AgI (wurtzite) is characterized by a band gap of about 3.0 eV.

YbAgCu₄ has a band gap of 0 eV. It is a metal.

Ag0.5In0.5ZnS2 has a band gap of about 1.95 eV.

For Ag₃Sb, the band gap is zero.